Measured properties

Experiment gives Ag (film, at 650 nm, evaporated mirror coating) an extinction coefficient of 4.257.

Experiments find that Ni (at 600 nm, 298 K) has an extinction coefficient of 3.526.